- ErH2: Néel temperature (experimental) 2.6 K
- PrBa1.9Ca0.1Cu3O7 (polycrystal, approximate; annealed in oxygen, oxygen content nominal (printed as Oy)): Néel temperature (experimental) 16 K
- Ho0.323Y0.677: Néel temperature (experimental) 57 K
- ErMnO3 (hexagonal): Néel temperature (experimental) 79 K
- K2MnF4: Néel temperature (experimental) 42 K
- TbRu4P12 (filled skutterudite): Néel temperature (experimental) 20 K
- Ce(Os0.98Re0.02)2Al10 (polycrystal): Néel temperature (experimental) 23 K
- Nd0.45Sr0.55MnO3 (Pnma): Néel temperature (experimental) 220 K
- PrTiO3 (perovskite): Néel temperature (experimental) 115 K
- Mn0.253Pd0.747: Néel temperature (experimental) 220 K
- HoFeO3 (Fe sublattice ordering): Néel temperature (experimental) 647 K
- Mn3Zn0.99N (partial transition): Néel temperature (experimental) 185 K
- Pt2MnGa (Fm-3m, L2_1): Néel temperature (experimental) 75 K
- LaSr2Mn2O7 (approximate; A-type order): Néel temperature (experimental) 170 K
- RbFe3(SO4)2(OH)6 (R-3m, jarosite): Néel temperature (experimental) 64 K
- La2CuO4 (approximate, stoichiometric compound): Néel temperature (experimental) 300 K
- Nd2NiB10 (Pbam): Néel temperature (experimental) 9 K
- CeSb (Fm-3m, rocksalt, paramagnetic to AFP1 phase): Néel temperature (experimental) 17 K
- UCd11 (cubic): Néel temperature (experimental) 5 K
- Dy (onset of spiral order): Néel temperature (experimental) 179 K
- Fe3(P2O7)2: Néel temperature (experimental) 18 K
- VSe (distorted NiAs type): Néel temperature (experimental) 407 K
- CuMnO2 (crednerite): Néel temperature (experimental) 65 K
- RbMnCl3: Néel temperature (experimental) 95 K